How wide is the gap in GeO₂ (rutile)? It's 4.68 eV.

Zn₃Pb₃TeV₂O₁₄'s gap is 3.68 eV.